Values from experiment

formula & method & density [g/cm³] \\
\hline
Y4.67(SiO4)3O (P63/m, apatite) & experiment & 4.39 \\
CeSF (P4/nmm, tetragonal PbFCl type, directly measured, not X-ray, 298 K) & experiment & 5.62 \\
Cs2Al2P2O9 (triclinic, calculated from X-ray cell) & experiment & 3.502 \\
Ag3.99Ba6Sn4.00S16 (cubic) & experiment & 4.645 \\
Au3Cu2PbTe2 (bilibinskite, calculated from X-ray cell) & experiment & 14.27 \\
(NH4)3CrO8 & experiment & 1.964 \\
Cu2(OH)3Cl (298 K) & experiment & 3.75 \\
Fe3O4 & experiment & 5 \\
Cl2 (solid, 113 K) & experiment & 2.09 \\
HfO2 & experiment & 10.108 \\
CoSO4 (298 K) & experiment & 3.71 \\
Cu2Te (P6/mmm, hexagonal, calculated density) & experiment & 7.41 \\
Mn0.76Al0.23Fe0.02AlOSiO4 (kanonaite, specific gravity) & experiment & 3.395 \\
Ba3Mn6Se(GeSe4)4(H2O)30 (rhombohedral, calculated from X-ray cell, 203 K) & experiment & 3.188 \\
LiAl(Si2O5)2 (petalite) & experiment & 2.5 \\
CoNb4P (P4/mcc, Nb4CoSi type, X-ray density) & experiment & 8.2 \\